formula, source, refractive index
"KAlSi3O8 (at 589 nm, orthoclase (adularia), least principal value)", measured, 1.5195
"KFe(SO4)2(H2O)12 (at 656 nm, alum, relative to air, 280 to 284 K)", measured, 1.4784